Experimental results

Q: What Young's modulus has been measured for SiC (reinforcement particles)?
A: 450 GPa.

Q: What Young's modulus has been measured for Si (film, heavily boron-doped p+ membrane)?
A: 130 GPa.

Task: give the experimental result for ZrO2 (cubic).
Answer: Young's modulus 210 GPa

Task: give the experimental result for B4C (whiskers, along whisker axis).
Answer: Young's modulus 483 GPa

Task: give the experimental result for MoSi2 (1533 K).
Answer: Young's modulus 276 GPa

Task: give the experimental result for Al2O3 (ceramic, sintered, 5% porosity).
Answer: Young's modulus 366 GPa

Task: give the experimental result for Pb (minimum over directions, along [100]).
Answer: Young's modulus 10.79 GPa

Q: What Young's modulus has been measured for U (polycrystal, rolled in α phase at 600 C, 298 K)?
A: 192 GPa.

Q: What Young's modulus has been measured for Cr2GeC (polycrystal)?
A: 200 GPa.

Q: What Young's modulus has been measured for Sm?
A: 49.7 GPa.

Q: What Young's modulus has been measured for MgAl2O4 (ceramic, 298 K)?
A: 270 GPa.

Q: What Young's modulus has been measured for Fe (polycrystal, α)?
A: 213 GPa.

Task: give the experimental result for SiC (ceramic, cubic, polycrystal average computed from measured single-crystal data, 293 K).
Answer: Young's modulus 402 GPa

Q: What Young's modulus has been measured for Hf (643 K)?
A: 95.12 GPa.

Task: give the experimental result for Bi (293 K).
Answer: Young's modulus 34.8 GPa

Q: What Young's modulus has been measured for Fe0.65Ni0.35 (Invar, 36 wt% Ni)?
A: 148 GPa.

Q: What Young's modulus has been measured for NbN (ε, hexagonal)?
A: 480 GPa.

Task: give the experimental result for SiC (polycrystal, α).
Answer: Young's modulus 430 GPa

Task: give the experimental result for (ZrO2)0.97(Y2O3)0.03 (ceramic, tetragonal, co-precipitated starting powder).
Answer: Young's modulus 179 GPa

Q: What Young's modulus has been measured for TiB2 (film, 2.0 um magnetron-sputtered coating on WC-Co hard alloy)?
A: 390 GPa.

Task: give the experimental result for Si3N4 (ceramic, hot-pressed with MgO additive).
Answer: Young's modulus 317 GPa

Q: What Young's modulus has been measured for Mg (unreinforced matrix, average value)?
A: 44.1 GPa.

Q: What Young's modulus has been measured for TiC0.91 (298 K)?
A: 448 GPa.

Task: give the experimental result for SiC (ceramic, sintered, 293 K).
Answer: Young's modulus 415 GPa